Measured properties

| compound | hole mobility [cm²/(V s)], lab-measured |
|---|---|
| B4C (R-3m, rhombohedral) | 2 |
| Hg0.8Cd0.2Te (film, p-type epitaxial layer, Hall, 30 K) | 560 |
| GaAs (film, 4e+14 carriers per cm³, p-type, undoped epitaxial layer, 77 K) | 6820 |
| Al0.7Ga0.3N (film, 1.3e+17 carriers per cm³, p-type, Mg-doped, modulated V/III ratio, 298 K) | 1 |
| Si (1e+16 carriers per cm³, p-type, bulk silicon, Hall) | 350 |
| Bi0.96Pb0.04CuSeO (polycrystal, 5.6e+20 carriers per cm³, Hall, 300 K) | 4.1 |
| ZnO (film, 1.3e+17 carriers per cm³, Sb-doped p-type, MBE on Si(100), Hall, 298 K) | 28 |
| GaSb (F-43m, sphalerite, 298 K) | 1400 |
| GaP (F-43m, 1e+17 carriers per cm³, zincblende, 300 K) | 120 |
| InP (F-43m, 1e+19 carriers per cm³, zincblende, approximate, doping about 1e19 cm-3, 300 K) | 28 |
| GaAs (F-43m, 1e+18 carriers per cm³, zincblende, 298 K) | 150 |
| GaAs (film, 7.9e+15 carriers per cm³, p-type, not intentionally doped, Hall, 300 K) | 340 |